Table 8. Forbidden gap of some solids
Material	$E_g$ (eV)
SrBi2Nb2O9	3.43
Nb2B5	0